How wide is the band gap in AgPbSbS3? It's 1.5 eV.

For YbOs4Sb12, the band gap is zero.